Reported measurements

Q: What heat capacity has been measured for Fe (mean over the temperature range, 291 to 373 K)?
A: 6.3 cal/(mol K).

Q: What heat capacity has been measured for Fe3W2 (298 K)?
A: 29 cal/(mol K).

Q: What heat capacity has been measured for Er2(SO4)3(H2O)8 (298 K)?
A: 139 cal/(mol K).

Q: What heat capacity has been measured for FeCr2O4 (chromite, 298 K)?
A: 32 cal/(mol K).